- Ge (film, at 5000 nm): refractive index (measured) 4.1